Task: give the experimental result for Rh2MnPb (L21, spontaneous magnetisation at 4.2 or 5 K).
Answer: saturation moment per atom 1.03 μB

Q: What saturation moment per atom has been measured for Fe2N (ζ)?
A: 0.033 μB.